Values from experiment

formula & method & refractive index \\
\hline
MgAl2O4 (ceramic, at 3000 nm, spinel) & experiment & 1.7 \\
Se (at 633 nm, in the basal plane) & experiment & 3.4 \\
Ni6Fe2(CO3)(OH)16(H2O)4 (at 589 nm, reevesite, Wolf Creek sample, along c) & experiment & 1.6 \\
Ba2NaNb5O15 (at 633 nm, orthorhombic tungsten bronze, n_y, middle principal value) & experiment & 2.3 \\
ZnFe4(SO4)6(OH)2(H2O)18 (at 589 nm, zincocopiapite, least principal value) & experiment & 1.5 \\
SiO2 (amorphous, at 587.6 nm, synthetic fused silica, Lithosil) & experiment & 1.5 \\
Fe3Al4(PO4)4(OH)6(H2O)2 (at 589 nm, gormanite, greatest principal value) & experiment & 1.7 \\
LiAlSi4O10 (at 589 nm, petalite, natural crystal, greatest principal value) & experiment & 1.5 \\